Laboratory data

Measurements on SiO2 (quartz, O 1s, untreated mineral surface, C 1s reference 284.6 eV, for O) yield a core-level binding energy of 532.95 eV.
By experiment, one obtains for Ta2O5 (amorphous, film, 4f7/2, approximate value, for Ta) a core-level binding energy of 26.5 eV.
By experiment, one obtains for Fe3Al (Fe 2p, for Fe) a core-level binding energy of 708.1 eV.
Measurements on KI (4s, relative to conduction band bottom, for I) yield a core-level binding energy of 189.5 eV.